Experimental results

## Sn (tetragonal, 293 K)
Experimental results
thermal conductivity: 62.8 W/(m K)